Laboratory data

SnSe2 (approximate) | experimental | band gap 1.0 eV
Si (amorphous) | experimental | band gap 1.4 eV
CdTiO3 | experimental | band gap 2.8 eV
CuGaS2 (film, chalcopyrite, spray-pyrolysed) | experimental | band gap 2.1 eV
GaAs (F-43m, zincblende, 300 K) | experimental | band gap 1.42 eV
Pb9Te2O13(OH)(NO3)3 (tetragonal) | experimental | band gap 3.62 eV
InSb (direct, 0 K) | experimental | band gap 0.23 eV
InP (p-type) | experimental | band gap 1.3 eV
BiCuSeO (P4/nmm, ZrCuSiAs type, indirect, approximate) | experimental | band gap 0.8 eV
GaSb (zincblende, direct, 300 K) | experimental | band gap 0.68 eV
Ag2S (α, monoclinic) | experimental | band gap 1.3 eV
SrTiO3 (perovskite, n-type anode, band-gap light photon energy) | experimental | band gap 3.2 eV